Reported measurements

formula	Knoop hardness (measured) [GPa]
B4C (trigonal)	29
BN (cubic)	44.1
SiC (ceramic, 2000 g load, mixed 4H/6H, powder with 0.22 wt% O)	21.38
SiO2 (P42/mnm, polycrystal, stishovite, 298 K)	33
LiTaO3 ((0-110) face, long edge of indenter along [0001], along c, 298 K)	9.7
BN (F-43m, polycrystal, cubic, sintered single-phase compact)	44
BN ((111) face, cubic, along [11-2])	41.5
C (Fd-3m, (110) face, diamond, type I, 1 kg load, along [001], 298 K)	106
C (Fd-3m, (001) face, diamond, type II, along [100], 298 K)	103
VC (Fm-3m, (001) face, rocksalt, along [110], 623 K)	10.78
TiB2 (polycrystal, minimum versus grain size, 14 um grains, 0.1 kg load, 298 K)	18
PrB6 ((100) face, load 1960 mN, along [010])	18.44
MgO (298 K)	8.5
SiC (ceramic, 500 g load, mixed 4H/6H, powder with 0.38 wt% O)	22.2
Al23O27N5 (ceramic, load 0.98 N)	16.3
LiNbO3 ((01-10) face, long edge of indenter along [11-20], along [11-20], 298 K)	5.3
(ZrO2)0.906(Y2O3)0.094 ((100) face, cubic, 100 g load, average over indenter orientations)	14.5
YB66 (Fm-3c)	26
SiC (100 g load)	24
SiC (green abrasive grain, 12 grit)	27.9
B4C (ceramic, 40 N load, hot-pressed, minor free carbon phase)	18.9
SiC	24.8
LaB6 ((100) face, load 1960 mN, along [010])	19.42
SiC (ceramic, load 9.81 N, hot pressed, grade SiC-B)	20.1